Researchers measured Yb (Fm-3m, ccp, 1047 K) and found that its unit cell is a = 5.6 Å.
When Ca9.7Ag0.3(PO4)6(OH)1.7 (P63/m, apatite) is measured, the unit cell is a = 9.436 Å, c = 6.897 Å.
When GdRh (Pm-3m, CsCl type) is measured, the unit cell is a = 3.442 Å.
Researchers measured K2SnO3 and found that its unit cell is a = 5.74 Å, b = 10.34 Å, c = 7.14 Å.
Researchers measured CaAl2Si4O12(H2O)2 (wairakite, natural mineral, monoclinic pseudo-cubic) and found that its unit cell is a = 13.65 Å, b = 13.66 Å, c = 13.56 Å.
When BaCu2P4 is measured, the unit cell is a = 5.435 Å, b = 18.973 Å, c = 10.244 Å.
Researchers measured I (orthorhombic, 298 K) and found that its unit cell is a = 7.25 Å, b = 9.77 Å, c = 4.77 Å.
Researchers measured Tl4GeSe4 (monoclinic) and found that its unit cell is a = 11.67 Å, b = 7.317 Å, c = 25.603 Å.
Researchers measured Zn3N2 (cubic, Tl2O3 type) and found that its unit cell is a = 9.743 Å.
Researchers measured GeO2 (tetragonal) and found that its unit cell is a = 4.404 Å, c = 2.858 Å.
Researchers measured Fe (γ, fcc, high-temperature phase) and found that its unit cell is a = 3.65 Å.
Researchers measured Pb5Sb4S11 (α, monoclinic) and found that its unit cell is a = 21.6 Å, b = 23.5 Å, c = 8.1 Å.